[lab-measured] Mg2SiO4 (forsterite, 298 K): formation enthalpy = -2176.9 kJ/mol
[lab-measured] Hg2Cl2 (298 K): formation enthalpy = -265.22 kJ/mol
[lab-measured] Zn(OH)2 (298 K): formation enthalpy = -643.25 kJ/mol
[lab-measured] Li2O (298 K): formation enthalpy = -599 kJ/mol
[lab-measured] Mn3C (298 K): formation enthalpy = -15.048 kJ/mol
[lab-measured] Gd2(SO4)3(H2O)8 (298.15 K): formation enthalpy = -6355 kJ/mol
[lab-measured] Cu2TlSe2 (298 K): formation enthalpy = -118.61 kJ/mol
[lab-measured] NaIO3 (298 K): formation enthalpy = -482 kJ/mol
[lab-measured] NaHg4 (298 K): formation enthalpy = -83.5 kJ/mol
[lab-measured] OsO4: formation enthalpy = -402 kJ/mol
[lab-measured] Re2O7 (298 K): formation enthalpy = -1240.1 kJ/mol
[lab-measured] Mo3Si (298 K): formation enthalpy = -117 kJ/mol
[lab-measured] Co2Si (298 K): formation enthalpy = -115 kJ/mol
[lab-measured] Rh(OH)3 (298 K): formation enthalpy = -469 kJ/mol
[lab-measured] CaMgSi2O6 (diopside, 298.15 K): formation enthalpy = -3210.8 kJ/mol
[lab-measured] BaC2 (298.15 K): formation enthalpy = -74.9 kJ/mol